## BaCl2 (273 K)
Experimental results
heat capacity: 74 J/(mol K)

## U (Cmcm, α, 297.71 K)
Experimental results
heat capacity: 28 J/(mol K)